Values from experiment

When Zr (polycrystal, for Zr, 1218 to 1518 K) is measured, the diffusion prefactor D0 is 0.00068 cm²/s.